formula, source, superconducting temperature [K]
"Ho1.2Mo6Se8 (R-3, Chevrel)", measured, 6.1
"Nd1.85Ce0.15CuO4 (slightly oxygen-deficient (O4-y, y unspecified), maximum versus Ce content)", measured, 24
"YBa2Cu3O7 (ceramic, orthorhombic 123, zero resistance, sol-gel (CT) sample)", measured, 90
"Nd1.2Ba1.8Cu3O7.10 (tetragonal 1-2-3, zero resistance)", measured, 33
"ScOsB2 (LuRuB2 type, oP16)", measured, 1.34
Ge10Lu5Rh4 (tP38 (Co4Sc5Si10)), measured, 2.79
"Nb (film, 15 nm thick film on sapphire)", measured, 8.09
GePt (B31), measured, 0.4